- ZrSiO4 (at 589 nm, zircon, in the basal plane): refractive index (experimental) 1.93
- AgBr (at 589 nm): refractive index (experimental) 2.252